Experimental results

| formula | refractive index, measured |
|---|---|
| LiNbO3 (R3c, at 633 nm, congruent composition, Li/Nb = 0.944, in the basal plane) | 2.286 |
| SiO2 (amorphous, fused silica, within 550-650 nm) | 1.459 |
| V2O4(SO3)3(H2O)16 (at 589 nm, minasragrite, least principal value) | 1.518 |
| LiNbO3 (at 550 nm, wavelength approximate, in the basal plane) | 2.29 |
| Sn (film, at 1500 nm, 293 K) | 3.31 |
| In2(SO4)3(H2O)5 (at 589 nm, least principal value) | 1.48 |
| U(UO2)3(PO4)2(OH)6(H2O)2 (Fddd, at 589 nm, metavanmeersscheite, approximate, greatest principal value) | 1.69 |
| Mn3Al2(SiO4)3 (at 589 nm, spessartite, natural mineral) | 1.811 |
| K6Te(MoO4)6(H2O)8 (at 589 nm, least principal value) | 1.66 |
| CuFe2(OH)2(PO4)2(H2O)4 (at 589 nm, least principal value) | 1.703 |
| K2Co(SO4)2(H2O)6 (at 589 nm, middle principal value) | 1.4867 |
| Ca3Fe2(SiO4)3 (Ia-3d, at 589 nm, andradite (garnet), pure synthetic end member) | 1.877 |